Bi2Te3 (298 K) was studied experimentally, and its formation enthalpy equals -18.75 kcal/mol.
In2O3 was studied experimentally, and its formation enthalpy equals -240 kcal/mol.
As measured, Li2S (298 K) is found to have a formation enthalpy of -106.7 kcal/mol.
EuCl2 (298 K) was studied experimentally, and its formation enthalpy equals -195.8 kcal/mol.